formula, source, Schottky barrier for electrons [eV]
"GaAs ((100) face, MBE (4x6) or c(8x2) surface, with Al)", lab-measured, 0.75
"Si ((001) face, type-A interface, laterally homogeneous, with CoSi2)", lab-measured, 0.7
"Si (n-type, highest reported value, with Co, 300 K)", lab-measured, 0.81
"ZnO (bulk ZnO, with Pt)", lab-measured, 0.61